Researchers measured Y2O3 (ceramic, in air, for O, 1273 to 1773 K) and found that its activation energy of diffusion is 2.54 eV.

Researchers measured Ge (for Ga, 873 to 1173 K) and found that its activation energy of diffusion is 3.1 eV.

When Si3N4 (amorphous, film, CVD film from SiH4 and NH3, for Ni) is measured, the activation energy of diffusion is 2.11 eV.

Researchers measured Ti (P63/mmc, α, dilute, for H, 773 to 1097 K) and found that its activation energy of diffusion is 0.539 eV.

Researchers measured Nb (for Nb) and found that its activation energy of diffusion is 4.1196 eV.

When Cu (fcc, for Cu) is measured, the activation energy of diffusion is 2.05 eV.

Researchers measured Fe (Fm-3m, γ, for H, 1188 to 1478 K) and found that its activation energy of diffusion is 0.486 eV.

Researchers measured Zr (P63/mmc, α (hcp), for Zr) and found that its activation energy of diffusion is 3.17 eV.

Researchers measured Ni (dilute solute, chemical diffusion, for W) and found that its activation energy of diffusion is 3.3269 eV.

When Si (intrinsic diffusivity, for B) is measured, the activation energy of diffusion is 3.46 eV.

When InAs (for As) is measured, the activation energy of diffusion is 4.5 eV.

Researchers measured KF (Fm-3m, NaCl structure, for K, 853 to 1113 K) and found that its activation energy of diffusion is 1.78 eV.

Researchers measured Co (self-diffusion, for Co) and found that its activation energy of diffusion is 2.94 eV.

When Si (extrinsic, oxidation-enhanced, oxidizing anneal, for P, along [111], 1273 to 1473 K) is measured, the activation energy of diffusion is 2.5 eV.

Researchers measured SiO2 (amorphous, for P) and found that its activation energy of diffusion is 1.46 eV.

When Si (interstitial oxygen, for O, 623 to 1573 K) is measured, the activation energy of diffusion is 2.53 eV.

When Ge0.8Si0.2 (amorphous, film, structurally relaxed state, ion-beam sputtered, for Ge) is measured, the activation energy of diffusion is 2.06 eV.

When InSb (for Ni) is measured, the activation energy of diffusion is 0.25 eV.

When Ti (dilute, for Nb, 1173 to 1523 K) is measured, the activation energy of diffusion is 1.52 eV.

Researchers measured Na (Im-3m, bcc, for Na, 273 to 370 K) and found that its activation energy of diffusion is 0.438 eV.

When NiO (bulk self-diffusion, for Ni) is measured, the activation energy of diffusion is 2.56 eV.

When CdS (for Cd, 973 to 1373 K) is measured, the activation energy of diffusion is 2 eV.

Researchers measured BaZrO3 (perovskite, Y-doped, proton conduction, for H) and found that its activation energy of diffusion is 0.43 eV.

When Ag (fcc, for Ag) is measured, the activation energy of diffusion is 1.97 eV.